Researchers measured Al5O1.4C2.1N0.5 (polycrystal, hexagonal, X-ray density, approximate O, C and N contents) and found that its density is 3.12 g/cm³.
When Cl2 (solid, solid state) is measured, the density is 2.03 g/cm³.
Researchers measured C (P63mc, graphite) and found that its density is 2.23 g/cm³.
When Na2Mg38Al24(CO3)13(SO4)8(OH)108(H2O)56 (R-3m, motukoreaite, calculated from X-ray cell) is measured, the density is 1.9 g/cm³.
Researchers measured LiNbO3 (298 K) and found that its density is 4.64 g/cm³.
When SiO2 (amorphous, fused silica, Corning 7940, 298 K) is measured, the density is 2.202 g/cm³.
Researchers measured BaCa2Al6Si9O30(H2O)2 (armenite, calculated from X-ray cell) and found that its density is 2.787 g/cm³.
Researchers measured Hg3SO4O2 (P3121, schuetteite, calculated from cell) and found that its density is 8.36 g/cm³.
Researchers measured NiS (millerite) and found that its density is 5.41 g/cm³.
Researchers measured ZnSiP2 and found that its density is 3.39 g/cm³.
Researchers measured Mg6Cr2CO3(OH)16(H2O)4 (barbertonite) and found that its density is 2.1 g/cm³.
Researchers measured TaN (hexagonal) and found that its density is 14.1 g/cm³.
When Lu3Al5O12 (Pr-doped) is measured, the density is 6.71 g/cm³.
When VC (cubic) is measured, the density is 5.649 g/cm³.
Researchers measured AlCl3(H2O)6 (chloraluminite, from X-ray cell) and found that its density is 1.666 g/cm³.
When Au2Bi (Fd-3m, maldonite, directly measured) is measured, the density is 15.46 g/cm³.
Researchers measured SnO2 (P42/mnm, cassiterite, specific gravity) and found that its density is 6.95 g/cm³.
Researchers measured Fe3O4 (magnetite, specific gravity of mineral) and found that its density is 5 g/cm³.
Researchers measured KFe(SO4)2(H2O) (krausite) and found that its density is 2.84 g/cm³.
When Al2O3 (ceramic, α, polycrystalline fiber) is measured, the density is 3.9 g/cm³.
When Na3Li3Cr2F12 (Ia-3d, powder, garnet, experimental density, not X-ray) is measured, the density is 2.99 g/cm³.
When CsPbCl3 (Pnma, orthorhombic, 298 K) is measured, the density is 4.24 g/cm³.
Researchers measured PbCl(OH) (paralaurionite) and found that its density is 6.15 g/cm³.
Researchers measured BaI2 (orthorhombic, 298 K) and found that its density is 5.15 g/cm³.
Researchers measured NaCN (cubic, 293 K) and found that its density is 1.596 g/cm³.
When Ti0.486Ta0.514 (80 wt% Ta alloy, 298 K) is measured, the density is 10.8 g/cm³.
When TiB2 (ceramic, bulk density) is measured, the density is 4.5 g/cm³.
Researchers measured Si3N4 (P63, polycrystal, β) and found that its density is 3.198 g/cm³.
Researchers measured Ca5(PO4)3F (P63/m, apatite) and found that its density is 3.189 g/cm³.
When MgSO4(H2O)7 (P212121, epsomite) is measured, the density is 1.677 g/cm³.
When InAs (379 K) is measured, the density is 5.575 g/cm³.
When MgAl2O4 is measured, the density is 3.61 g/cm³.